MgB6O10(H2O)5 (at 589 nm, aksaite, greatest principal value) by measurement -> refractive index 1.5
FePO4(H2O)2 (at 589 nm, middle principal value) by measurement -> refractive index 1.7
PbCuSO4(OH)2 (at 589 nm, linarite, middle principal value) by measurement -> refractive index 1.8
SrSO4 (Pnma, at 589 nm, celestine, least principal value, 293 K) by measurement -> refractive index 1.6